Reported measurements

## C12.2OsCl3 (stage 2 graphite intercalation compound, c-axis identity period (layer repeat))
Lab-measured results
unit cell: c = 12.7 Å

## Fe4N (Pm-3m, γ', N-rich limit of homogeneity range)
Lab-measured results
unit cell: a = 3.801 Å

## ZrCl3 (β, hexagonal)
Lab-measured results
unit cell: a = 6.382 Å, c = 6.135 Å

## Pu5Pt3 (P63/mcm, Mn5Si3 type)
Lab-measured results
unit cell: a = 8.491 Å, c = 6.094 Å

## Cr7C3 (hexagonal)
Lab-measured results
unit cell: a = 13.89 Å, c = 4.532 Å

## TaS3 (monoclinic)
Lab-measured results
unit cell: a = 9.552 Å, b = 3.345 Å, c = 14.925 Å

## LiZnP (filled zincblende)
Lab-measured results
unit cell: a = 5.76 Å

## Hf3N4 (cubic (c-Hf3N4))
Lab-measured results
unit cell: a = 6.701 Å

## Fe0.6Mn0.315Al0.075C0.01 (Fm-3m, polycrystal, fcc austenite, 298 K)
Lab-measured results
unit cell: a = 3.637 Å

## RhYb (Pm-3m, CsCl type, 298 K)
Lab-measured results
unit cell: a = 3.347 Å

## K3BAs2 (monoclinic)
Lab-measured results
unit cell: b = 9.109 Å

## YbAu (FeB type)
Lab-measured results
unit cell: a = 7.43 Å, b = 4.59 Å, c = 5.849 Å

## BaRuO3
Lab-measured results
unit cell: a = 5.75 Å, c = 21.6 Å

## Bi2Sr2Nb2MnO12 (oxygen-deficient, O12-delta)
Lab-measured results
unit cell: a = 5.524 Å, b = 5.535 Å, c = 33 Å

## ThB4 (P4/mbm, powder, UB4 type)
Lab-measured results
unit cell: a = 7.258 Å, c = 4.116 Å

## MoPt (B19)
Lab-measured results
unit cell: a = 4.475 Å, b = 2.729 Å, c = 4.914 Å

## AuSn4 (oC20, table remark: 475 K)
Lab-measured results
unit cell: a = 6.502 Å, b = 6.543 Å, c = 11.705 Å

## TiSb2 (tetragonal)
Lab-measured results
unit cell: a = 6.666 Å, c = 5.817 Å

## MnSeI2 (cubic, black stable modification)
Lab-measured results
unit cell: a = 6.54 Å

## Tc (hexagonal)
Lab-measured results
unit cell: a = 2.74 Å, c = 4.39 Å

## Na0.873K0.027Ba0.1Nb0.855Sb0.045Ti0.1O3 (ceramic, tetragonal perovskite)
Lab-measured results
unit cell: a = 3.929 Å, c = 3.939 Å

## Zn7Sb2O12 (spinel type)
Lab-measured results
unit cell: a = 8.594 Å

## KNiF3 (perovskite, cubic or pseudocubic cell)
Lab-measured results
unit cell: a = 4.013 Å

## Th0.111La0.889O1.5555 (ψ2 (15R), approximate composition, hexagonal cell)
Lab-measured results
unit cell: a = 3.954 Å, c = 46.6 Å